Reported measurements

| compound | unit cell, measured |
|---|---|
| Pr6Ge2.5S14 (hexagonal, Dy6Ge2.5S14 type) | a = 10.13 Å, c = 5.82 Å |